Experimental results

Experiment gives WCl2 (amorphous) a density of 5.436 g/cm³. Experiments find that Nd0.025Ba1.95Na0.975Nb5O15 has a density of 5.43 g/cm³. Experiment gives SiC (typical for reinforcement particles) a density of 3.2 g/cm³. Experiment gives Cu2GeS3 (cubic, high-temperature allotrope, 300 K) a density of 4.36 g/cm³. Experiment gives Pt0.9Ir0.1 (approximate) a density of 21.5 g/cm³. Experiments find that Zn (293 K) has a density of 7.15 g/cm³. Experiments find that Pd0.47Cu0.53 (293 K) has a density of 10.6 g/cm³. Experiments find that Al18Si12N8O39 (X-phase, triclinic, calculated from triclinic cell) has a density of 3 g/cm³. Experiment gives Ba(Fe0.5Nb0.5)O3 (perovskite-type) a density of 6.442 g/cm³. Experiments find that SiO2 (amorphous, vitreous, 273 K) has a density of 2.1957 g/cm³. Experiment gives Fe2SiO4 (Pnma, olivine, 298 K) a density of 4.392 g/cm³. Experiments find that Pd2As (P2/m, palladoarsenide, X-ray density) has a density of 10.54 g/cm³.